Laboratory data

[measured] Al (273 to 873 K): linear thermal expansion coefficient = 29 10⁻⁶/K
[measured] ZnS (polycrystal, vapor deposited, 773 K): linear thermal expansion coefficient = 7 10⁻⁶/K
[measured] ZrV2O7 (Pa-3, ceramic, cubic, 423 to 773 K): linear thermal expansion coefficient = -6.81 10⁻⁶/K
[measured] Zn (polycrystal, recommended, averaged from single-crystal data, 293 K): linear thermal expansion coefficient = 30.2 10⁻⁶/K